Values from experiment

formula, source, density [g/cm³]
VSi2, experimental, 4.66
TaP (given as specific gravity), experimental, 11.1
SmS, experimental, 5.64
"Mg6Si7Cu16 (Fm-3m, Th6Mn23 type)", experimental, 5.57
"AlCe (Cmcm, AlCe type)", experimental, 5.43
"CaTiSiO5 (titanite, natural gem, Sri Lanka)", experimental, 3.52
"Ti2GaN (hexagonal, from lattice parameters)", experimental, 5.73
K3BP2 (monoclinic), experimental, 1.802
"Ni0.374Zn0.626Fe1.872Al0.128O4 (Fd-3m, ceramic, spinel, X-ray density)", experimental, 5.34
NaHg2 (modified AlB2 type), experimental, 9.94
"Fe3(PO4)2(H2O)4 (P21/c, ludlamite)", experimental, 3.19
"Zn4Al2(OH)12(CO3)(H2O)3 (R-3m, zaccagnaite-3R)", experimental, 2.82
Ni(NH4)2(SO4)2(H2O)6 (monoclinic), experimental, 1.92
CaSi (orthorhombic), experimental, 2.39
"WC (hexagonal, X-ray density)", experimental, 15.77
"Fe3(SO4)4(H2O)14 (P-1, römerite, from unit cell)", experimental, 2.199
"SrCO3 (strontianite, specific gravity of mineral)", experimental, 3.7
K2S2, experimental, 1.973
K2CO3(H2O), experimental, 2.222
"Li4MnSn2Se7 (monoclinic, calculated from X-ray cell, 100 K)", experimental, 4.132
"PbPdF4 (I4/mcm, KBrF4 type)", experimental, 6.92
"AsSbS3 (P21/c, getchellite, X-ray density from cell)", experimental, 4.01
Mn2B, experimental, 6.9
"U (Im-3m, γ, bcc)", experimental, 18.06
"La0.6Ca0.4MnO3 (powder, orthorhombic perovskite)", experimental, 5.92
"La (Fm-3m, β, fcc, 598 K)", experimental, 6.19
"P4S5 (P21, from X-ray data)", experimental, 2.15
"FeCr2O4 (chromite, specific gravity of mineral)", experimental, 5.1
Ti3GeC2, experimental, 5.55
Mg(BrO3)2(H2O)6 (cubic), experimental, 2.289
MgCO3, experimental, 3.05
"Pb2CuCl2(OH)4 (P4mm, diaboleite, calculated from measured cell)", experimental, 5.48